Gd2Se2O (average, coordination number 5, for Gd-Se) by measurement -> bond length 2.98 Å
CrK(SO4)2(H2O)12 (bond with O...O 2.72 A, for O-H) by measurement -> bond length 0.95 Å
BaCl2(H2O)2 (for O-H) by measurement -> bond length 0.96 Å
SrO2(H2O)8 (for O-O) by measurement -> bond length 1.48 Å
CsHSO4 (P21/m, second S-O, O not bonded to H, for S-O) by measurement -> bond length 1.444 Å
SbF3 (Ama2, for Sb-F) by measurement -> bond length 1.9 Å
Ni21Sn2P6 (Fm-3m, C6Cr23 type, Ni2-Sn, shortest Ni-Sn distance, for Ni-Sn) by measurement -> bond length 2.5729 Å
Sn (β, for Sn-Sn) by measurement -> bond length 3.02 Å
P4N4Cl8 (P42/n, T form, tetragonal, cyclic tetramer, molecular crystal, for P-N) by measurement -> bond length 1.559 Å
VO2 (tetragonal, metal-metal separation in chain along c, for V-V) by measurement -> bond length 2.85 Å
SiO2 (amorphous, for Si-O) by measurement -> bond length 1.62 Å
S (γ-S8 (monoclinic), mean, independent molecule II, for S-S, 300 K) by measurement -> bond length 2.045 Å
CsF (six-coordinate structure, for Cs-F) by measurement -> bond length 3.01 Å
Al2Cs6P4 (P21/c, terminal bonds, for Al-P) by measurement -> bond length 2.25 Å
CuBiS2 (Pnma, emplectite, shortest, for Cu-S) by measurement -> bond length 2.304 Å
Cs2Ti4Nb6Cl18O6 (mean within Nb6 cluster, for Nb-Nb) by measurement -> bond length 2.895 Å